Experiments find that Sb (298 K) has a density of 6.7 g/cm³.
Experiments find that HgCl2 (specific gravity) has a density of 5.4 g/cm³.
Experiments find that WB (β) has a density of 16 g/cm³.
Experiments find that Ca2Fe3O2(AsO4)3(H2O)2 (kolfanite, X-ray density from cell) has a density of 3.8 g/cm³.